Values from experiment

In the laboratory, MnF2 (for Mn, 76 to 300 K) shows an effective paramagnetic moment of 5.98 μB.
In the laboratory, HoBa2Cu3O7 (oxygen deficiency delta unspecified; Curie-Weiss fit, for Ho) shows an effective paramagnetic moment of 10.88 μB.
According to lab measurements, PrCu4Al (P6/mmm, CaCu5 type, for Pr) has an effective paramagnetic moment of 2.27 μB.
According to lab measurements, DyCu2Si2 (polycrystal, for Dy) has an effective paramagnetic moment of 10.3 μB.
According to lab measurements, KO2 (III, per O2- ion, Curie-Weiss fit, for O) has an effective paramagnetic moment of 2.1 μB.
According to lab measurements, Pr2O2Bi (I4/mmm, ThCr2Si2 type, for Pr) has an effective paramagnetic moment of 3.7 μB.
According to lab measurements, CeB6 (for Ce, 293 to 703 K) has an effective paramagnetic moment of 2.3 μB.
According to lab measurements, Mn0.3NbS2 (from data above 100 K, for Mn) has an effective paramagnetic moment of 5 μB.
According to lab measurements, V7O13 (for V) has an effective paramagnetic moment of 2.04 μB.
In the laboratory, UBe13 (from high-temperature susceptibility, for U) shows an effective paramagnetic moment of 3.08 μB.
According to lab measurements, TbPd2Sn (Fm-3m, L2_1 (Heusler), for Tb) has an effective paramagnetic moment of 9.95 μB.
In the laboratory, FeF2 (P42/mnm, rutile, for Fe) shows an effective paramagnetic moment of 5.6 μB.
In the laboratory, Ce2S3 (α, for Ce) shows an effective paramagnetic moment of 2.34 μB.
According to lab measurements, NiSiF6(H2O)6 (for Ni) has an effective paramagnetic moment of 3.24 μB.
According to lab measurements, CeIn3 (bulk, Curie-Weiss fit with temperature-independent term, for Ce) has an effective paramagnetic moment of 2.6 μB.
In the laboratory, NiO (from Curie constant above Néel temperature, for Ni) shows an effective paramagnetic moment of 4.6 μB.
In the laboratory, TmFe2Al10 (Curie behaviour above 50 K, for Tm) shows an effective paramagnetic moment of 7.9 μB.
In the laboratory, ThMn2Ge2 (I4/mmm, tetragonal, for Mn) shows an effective paramagnetic moment of 2.4 μB.
In the laboratory, CePt4Ge12 (filled skutterudite, Curie-Weiss fit above 200 K, for Ce) shows an effective paramagnetic moment of 2.58 μB.
According to lab measurements, CePd2Si2 (for Ce) has an effective paramagnetic moment of 2.55 μB.
According to lab measurements, KCoCo(CN)6(H2O)2 (from susceptibility at one temperature, for Co, 293 K) has an effective paramagnetic moment of 5.3 μB.
In the laboratory, Yb3Pt4 (Curie-Weiss fit above about 150 K, for Yb) shows an effective paramagnetic moment of 4.54 μB.
In the laboratory, HoAlO3 (powder, Curie-Weiss fit, for Ho, 350 to 650 K) shows an effective paramagnetic moment of 11.26 μB.
According to lab measurements, TmFe4P12 (Im-3, filled skutterudite, for Tm) has an effective paramagnetic moment of 6.58 μB.
According to lab measurements, Mn2PO4F (Curie-Weiss fit above about 100 K, for Mn) has an effective paramagnetic moment of 5.7 μB.
In the laboratory, SmS (n_eff from susceptibility at 300 K, for Sm, 300 K) shows an effective paramagnetic moment of 3.4 μB.
According to lab measurements, NpN (Fm-3m, NaCl type, for Np) has an effective paramagnetic moment of 2.44 μB.
In the laboratory, Mn3Zn0.3Co0.7N (Pm-3m, polycrystal, antiperovskite, for Mn) shows an effective paramagnetic moment of 3.41 μB.
According to lab measurements, CsCoCl3 (for Co, in the basal plane) has an effective paramagnetic moment of 5.54 μB.
According to lab measurements, Co(NH4)2(SO4)2(H2O)6 (Tutton salt, for Co, along principal axis 3, 296 K) has an effective paramagnetic moment of 4.86 μB.
According to lab measurements, UGaCo (polycrystal, per formula unit, modified Curie-Weiss fit, for U) has an effective paramagnetic moment of 1.6 μB.
According to lab measurements, K3Mo(SCN)6(H2O)4 (for Mo, 298 K) has an effective paramagnetic moment of 3.79 μB.